composition, source, formation enthalpy [kJ/mol]
CuTlS (298 K), measured, -88.3
B10H14 (monoclinic), measured, -39
"Pb3O4 (P42/mbc, minium, 298.15 K)", measured, -718.7
"MgSiO3 (orthoenstatite, 298 K)", measured, -1546
Be(OH)2 (orthorhombic), measured, -905
"ZnO (P63mc, wurtzite, 298.15 K)", measured, -350.5
LiOH(H2O) (298 K), measured, -788.3
CsI (298 K), measured, -348
"NaH (cubic, 298 K)", measured, -61
"HgO (yellow, 298 K)", measured, -90.82
"KAlSi3O8 (sanidine, 298.15 K)", measured, -3965.6
"HgSe (F-43m, sphalerite)", measured, -58.6
Cu2SO4 (298.15 K), measured, -748
CaF2 (298 K), measured, -1215
Sn(OH)2 (298 K), measured, -578.6
PuF4, measured, -1778